Yttrium gallium garnet (E_g = 6.6 eV) is an insulator. What is the forbidden gap of CsYSiS4? It is about 3.8 eV.